Values from experiment

Task: give the experimental result for Cs2PbCl6 (Fm-3m, K2PtCl6 type).
Answer: unit cell a = 10.42 Å

Task: give the experimental result for La (P63/mmc, hcp, 293 K).
Answer: unit cell a = 3.76 Å

Q: What unit cell has been measured for ScNi4B4 (I41/amd, 298 K)?
A: a = 7.75 Å.

Task: give the experimental result for Na0.25K0.45Ba3Bi4O12 (Im-3m, A-site ordered double perovskite).
Answer: unit cell a = 8.55 Å

Task: give the experimental result for KNbO3 (E2_1 (perovskite type)).
Answer: unit cell a = 4.02 Å

Q: What unit cell has been measured for GeTe2 (film, cubic, annealed at 200 C)?
A: a = 11.1 Å.

Q: What unit cell has been measured for Hf (P63/mmc, α, hcp, 273 K)?
A: a = 3.188 Å, c = 5.042 Å.

Task: give the experimental result for Ca8Mn10(SiO4)3(Si3O10)3(OH)10(H2O)4 (orientite, P2mm setting).
Answer: unit cell a = 9.044 Å, b = 6.091 Å, c = 19.031 Å